| compound | superconducting temperature [K], experimental |
|---|---|
| Nb0.4Mo0.6 (bcc) | 0.05 |
| Ta15.5Nb15.5Hf23U23Ti23 (Im-3m, bcc, arc-melted, nominal composition) | 3.2 |
| Bi2Sr2CaCu2O8 (film, 2212, zero resistance, layer made by Ca diffusion into 2201 crystal, oxygen content not determined) | 85 |
| Zr2Rh (33 at% Rh) | 11.3 |
| ErBa2Cu3O6.5 (transition width 18 K, oxygen content approximate) | 72 |
| HgBa2Ca2Cu3O8 (tetragonal) | 135 |
| Mo0.61Ru0.39 | 7.2 |
| W (zero field, SRD1000 reference sample) | 0.015 |
| Ti0.9606Mo0.0394 (polycrystal, α^m (martensite), quenched from 1300 °C) | 2.9 |
| YbBa2Cu3O7 (orthorhombic YBa2Cu3O7 type, zero resistance, oxygen content 7-y) | 85.6 |
| Sn (approximate, resistance drops to zero) | 3.8 |
| HgBa2Ca4Cu5O12 (Hg-1245, onset, as-prepared, overdoped, unspecified excess oxygen) | 100 |
| U0.94Th0.06Be13 (polycrystal) | 0.36 |
| PdH0.96 | 6.6 |
| U6Co | 2.33 |
| Nb0.825Ge0.175 (Pm-3n, A15, arc-melted, off-stoichiometric, approximate value) | 7 |
| Be (mean over fixed-point devices) | 0.0227 |
| LaO0.5F0.5BiS2 (P4/nmm, polycrystal, ZrCuSiAs type, onset, optimum, high-pressure synthesised sample) | 10.6 |
| YBa2(Cu0.95Zn0.05)3O7 | 36 |
| Ti0.75Mo0.25 (Im-3m, bcc) | 3.9 |
| RhP | 1.22 |
| Nb0.334Ti0.193Zr0.473 (Im-3m, β (bcc)) | 7.5 |
| Mo0.33Re0.33Ru0.33 (P63/mmc, hcp) | 9.1 |
| Bi2Sr2CaCu2O8 (ceramic, Bi-2212, after 200 kGy 3 MeV electron irradiation, minor impurity phases) | 87 |